Reported measurements

| composition | electron mobility [cm²/(V s)], lab-measured |
|---|---|
| InSb (film, 3e+15 carriers per cm³, MBE layer on InP, 10 um thick, 77 K) | 110000 |
| Ga2O3 (9e+17 carriers per cm³, β, along [001]) | 93 |
| ZnO (6e+16 carriers per cm³, unintentionally doped n-type, vapour-transport grown, approximate, Hall, 298 K) | 220 |
| GaAs (film, n-type LPE layer, carriers below 1e14 cm-3, approximate, Hall, 298 K) | 8000 |
| SiC (film, n-type epitaxial film on Si(100), maximum value, electron density 1-4e17 cm-3, 298 K) | 254 |
| ZnO (film, 8.1e+20 carriers per cm³, Ga-doped, MBE-grown at 800 C, Hall) | 42 |
| In2Te3 (sphalerite, high-temperature form, 298 K) | 50 |
| GaP (approximate value, 298 K) | 150 |
| CdS (1.5e+17 carriers per cm³, n-type, compensated, Hall, 300 K) | 170 |
| GaAs (F-43m, zincblende, lattice (intrinsic) mobility, 300 K) | 8600 |
| LiNbO3 (strongly reduced, photoexcited electrons, approximate value, Hall, 298 K) | 0.8 |
| Si (300 K) | 1400 |